[measured] Ca2SiO4 (298 K): formation enthalpy = -538.5 kcal/mol